Measured properties

formula, source, monoclinic angle β [°]
U2Na(PO4)3, lab-measured, 101.36
Al9FeNi (monoclinic), lab-measured, 94.66
Mg7(OH)2Si8O22 (cummingtonite), lab-measured, 101.83
Sn2Pb5Bi4Se13 (monoclinic), lab-measured, 98.46
Tl4SiSe4 (monoclinic), lab-measured, 99.93
Cu3(AsO4)2 (synthetic monoclinic P21/c), lab-measured, 92.04
RbPO3, lab-measured, 96.3
Ca0.07Mn0.02Mg6.00Fe0.97Si8O22(OH)2 (P-cummingtonite), lab-measured, 101.93
NdCl3(H2O)6, lab-measured, 93
Tb2Co3Ge5 (Lu2Co3Si5 type), lab-measured, 91.8
"Cu4SnS4 (α, monoclinic)", lab-measured, 100.8
RhP2 (FeAsS type), lab-measured, 112.92